The accepted value for the band gap of Tl₄GeSe₄ is around 1.6 eV. TlSbS₂ is characterized by a band gap of about 1.56 eV. TlBr has a 2.68 eV band gap. What is the band gap of CaTl₃? It has none, as it is a metal. How wide is the band gap in TlCl? It's around 3.2 eV. Take the band gap of Tl₂O₃ to be around 1.4 eV. The band gap in TlFeTe₂ amounts to 0.42 eV. The band gap of Tl₂Au₄S₃ is 1.63 eV. TlSn₂I₅ is known to have a band gap of about 2.14 eV. AgTlSe₂ possesses a band gap of around 0.72 eV.